Sm (trigonal, 300 K) was studied experimentally, and its resistivity equals 94.3 μΩ cm.
Ho (polycrystal, 298 K) was studied experimentally, and its resistivity equals 81 μΩ cm.
As measured, Ag0.99Pd0.01 (273 K) is found to have a resistivity of 1.891 μΩ cm.
As measured, Zn (electrical conductivity, 373 K) is found to have a resistivity of 7.812 μΩ cm.